Measurements on Cs (standard enthalpy of atomization at 298 K, 298 K) yield a cohesive energy of 78 kJ/mol.
By experiment, one obtains for Cs (sublimation enthalpy at 25 C, 298 K) a cohesive energy of 78 kJ/mol.
Measurements on B (standard sublimation enthalpy, 298 K) yield a cohesive energy of 565 kJ/mol.
By experiment, one obtains for Fe (standard enthalpy of atomisation at 298 K, 298 K) a cohesive energy of 416.3 kJ/mol.
Measurements on Mo (atomisation enthalpy) yield a cohesive energy of 658 kJ/mol.
By experiment, one obtains for Mg (enthalpy of atomisation at 298 K, not 0 K, 298 K) a cohesive energy of 147.1 kJ/mol.
By experiment, one obtains for K (Im-3m, bcc) a cohesive energy of 90.85 kJ/mol.
Measurements on Mo (standard enthalpy of atomization) yield a cohesive energy of 659 kJ/mol.
Measurements on W (enthalpy of atomization at room temperature, 298 K) yield a cohesive energy of 860 kJ/mol.
Measurements on Cs (Im-3m, bcc, sublimation enthalpy at 298 K, 298 K) yield a cohesive energy of 76.5 kJ/mol.
By experiment, one obtains for Hf (atomization enthalpy at 298 K, not 0 K, 298 K) a cohesive energy of 618.4 kJ/mol.
Measurements on Ca (fcc, atomization enthalpy at 298 K, 298 K) yield a cohesive energy of 176.6 kJ/mol.
Measurements on Cs (atomisation enthalpy at 298.15 K, 298.15 K) yield a cohesive energy of 76 kJ/mol.
Measurements on Os (atomisation enthalpy at 298 K, from standard state, 298 K) yield a cohesive energy of 787 kJ/mol.
By experiment, one obtains for Sm (enthalpy of sublimation at 25 C, 298 K) a cohesive energy of 207.2 kJ/mol.
By experiment, one obtains for Cr (standard enthalpy of atomisation from the element's standard state, not 0 K energy) a cohesive energy of 397 kJ/mol.
By experiment, one obtains for Be (sublimation enthalpy to monatomic gas at 298 K, 298 K) a cohesive energy of 324.3 kJ/mol.
Measurements on Si (Fd-3m, diamond) yield a cohesive energy of 456 kJ/mol.
By experiment, one obtains for Hg (solid, 0 K) a cohesive energy of 65 kJ/mol.
Measurements on Cd (atomisation enthalpy at 25 C, 298 K) yield a cohesive energy of 111.8 kJ/mol.
Measurements on W (Im-3m, bcc, sublimation enthalpy at 25 C, 298 K) yield a cohesive energy of 847.8 kJ/mol.
Measurements on Ba (sublimation enthalpy) yield a cohesive energy of 178 kJ/mol.
Measurements on S (standard enthalpy of atomization, not 0 K, 298 K) yield a cohesive energy of 276.98 kJ/mol.
Measurements on Cd (standard enthalpy of atomisation) yield a cohesive energy of 111.8 kJ/mol.
By experiment, one obtains for Re (hcp, standard enthalpy of atomisation, 298 K) a cohesive energy of 769.9 kJ/mol.
Measurements on Sc (P63/mmc, hcp) yield a cohesive energy of 379.32 kJ/mol.
By experiment, one obtains for Mn (standard enthalpy of atomization, not 0 K) a cohesive energy of 281 kJ/mol.
By experiment, one obtains for Tl (atomisation enthalpy at 298 K, 298 K) a cohesive energy of 182 kJ/mol.
By experiment, one obtains for Si (heat of atomization from standard state) a cohesive energy of 452 kJ/mol.
Measurements on Re (standard enthalpy of atomisation) yield a cohesive energy of 769.9 kJ/mol.
By experiment, one obtains for Cd (enthalpy of atomization from standard state, 298 K) a cohesive energy of 112 kJ/mol.
Measurements on Mo (sublimation enthalpy at 298 K, 298 K) yield a cohesive energy of 664.5 kJ/mol.